Reported measurements

Sb2Se3 (Pnma, Sb2Se3 type, shortest of several unequal distances, for Sb-Se) was studied experimentally, and its bond length equals 2.58 Å.